EuGa2 (P6/mmm, AlB2 type) by measurement -> unit cell a = 4.345 Å, c = 4.52 Å